Measured properties

In the laboratory, Mo (wire) shows a Young's modulus of 358 GPa.
According to lab measurements, Cu (polycrystal, wrought, annealed at 500 C) has a Young's modulus of 117 GPa.
In the laboratory, C (diamond, 5% porosity) shows a Young's modulus of 1035 GPa.
In the laboratory, Be (polycrystal, hot isostatically pressed, grade I-400) shows a Young's modulus of 303 GPa.
In the laboratory, SiO2 (polycrystal, trigonal, polycrystal average from single-crystal data, 293 K) shows a Young's modulus of 95 GPa.
In the laboratory, SiO2 (amorphous, silica fiber, 99.999 wt% SiO2) shows a Young's modulus of 69 GPa.
In the laboratory, C (Fd-3m, diamond, approximate value) shows a Young's modulus of 1200 GPa.
According to lab measurements, Cs (298 K) has a Young's modulus of 1.4 GPa.
In the laboratory, Si3N4 (ceramic, hot pressed, zero porosity, 293 K) shows a Young's modulus of 320 GPa.
In the laboratory, AgBr (Fm-3m) shows a Young's modulus of 24.7 GPa.
In the laboratory, Cu (commercial purity, typical) shows a Young's modulus of 117 GPa.
In the laboratory, Ni (polycrystal, unmagnetised, hard, approximate, 293 K) shows a Young's modulus of 219.2 GPa.